Ga0.25Al0.75As ($E_g$ = 2.0 eV) is a semiconductor.

Consider AgGaSiSe₄, which has a forbidden gap of about 2.63 eV.

Gd₃Ga₅O₁₂ has a 5.7 eV forbidden gap.

Take the forbidden gap of GaInP₂ to be 1.9 eV.